Measured properties

[measured] S (yellow): density = 2 g/cm³
[measured] LiBO2(H2O)2 (298 K): density = 1.8 g/cm³
[measured] Mn3B7O13Cl (Pca21, chambersite, calculated from X-ray cell): density = 3.48 g/cm³
[measured] Au0.758Ni0.242 (296.5 K): density = 17.341 g/cm³
[measured] CaI2 (Tl-doped scintillator): density = 3.96 g/cm³
[measured] SiO2 (tridymite, specific gravity): density = 2.26 g/cm³
[measured] Sn (tetragonal, 293 K): density = 7.27 g/cm³
[measured] Hg(SCN)2 (C2/m): density = 3.71 g/cm³
[measured] Cu2(OH)3Cl (atacamite, specific gravity of mineral): density = 3.76 g/cm³
[measured] AgMg (beta', 300 K): density = 6.033 g/cm³
[measured] Fe3O4 (Fd-3m, magnetite, from specific gravity): density = 5.18 g/cm³
[measured] (NH4)2MnF5 (Pnma): density = 2.35 g/cm³
[measured] MoB (α): density = 8.8 g/cm³
[measured] CsH (298 K): density = 3.4 g/cm³
[measured] LiInS2 (as-grown, yellowish): density = 3.52 g/cm³
[measured] KMgCl3(H2O)6 (carnallite, orthorhombic, specific gravity): density = 1.6 g/cm³
[measured] Fe3O4 (magnetite): density = 5.17 g/cm³
[measured] (NH3OH)N5 (solid, 153 K): density = 1.636 g/cm³
[measured] Th2S5: density = 6.92 g/cm³
[measured] NH4MnO4 (288 to 298 K): density = 2.21 g/cm³
[measured] ZnTi1.5O4 (Fd-3m, spinel): density = 4.52 g/cm³
[measured] Cr (initial density of shock-test sample): density = 7.117 g/cm³
[measured] Fe3(OH)3(PO4)2 (Pbcn, kryzhanovskite, calculated from X-ray cell): density = 3.35 g/cm³
[measured] Ca3Al2SO4(OH)2F8(H2O)2 (C2/c, creedite, calculated from X-ray cell): density = 2.738 g/cm³